Experimental results

## PbMoO4 (I41/a, powder, scheelite, in the basal plane, 623 K)
Lab-measured results
linear thermal expansion coefficient: 15.93 10⁻⁶/K

## ZrO2 (ceramic, substantially pure body, 298 to 873 K)
Lab-measured results
linear thermal expansion coefficient: 7.12 10⁻⁶/K

## ZrW2O8 (α, bulk material)
Lab-measured results
linear thermal expansion coefficient: -8.9 10⁻⁶/K

## Fe (573 K)
Lab-measured results
linear thermal expansion coefficient: 13.4 10⁻⁶/K

## TiC (273 to 1673 K)
Lab-measured results
linear thermal expansion coefficient: 8.29 10⁻⁶/K

## Ru (along c, 225 K)
Lab-measured results
linear thermal expansion coefficient: 7.98 10⁻⁶/K

## Fe2SiO4 (olivine, mean over high-temperature range, along c)
Lab-measured results
linear thermal expansion coefficient: 11.9 10⁻⁶/K

## Hf (hexagonal)
Lab-measured results
linear thermal expansion coefficient: 6 10⁻⁶/K

## YAlO3 (orthorhombic perovskite, along b)
Lab-measured results
linear thermal expansion coefficient: 11.7 10⁻⁶/K

## Cu0.706Zn0.294 (293 K)
Lab-measured results
linear thermal expansion coefficient: 20 10⁻⁶/K

## KBr (1000 K)
Lab-measured results
linear thermal expansion coefficient: 72.4 10⁻⁶/K

## ZrSi2 (Cmcm, C49, ZrSi2 type)
Lab-measured results
linear thermal expansion coefficient: 8.6 10⁻⁶/K

## Si (250 K)
Lab-measured results
linear thermal expansion coefficient: 2.2 10⁻⁶/K

## BeO (in the basal plane, 301 to 1405 K)
Lab-measured results
linear thermal expansion coefficient: 9.9 10⁻⁶/K

## Mn0.810Ni0.190 (well-annealed alloy, 150 K)
Lab-measured results
linear thermal expansion coefficient: 20.7 10⁻⁶/K

## Ba8Pd3.8Ge42.2 (clathrate type I, 150 to 300 K)
Lab-measured results
linear thermal expansion coefficient: 10.89 10⁻⁶/K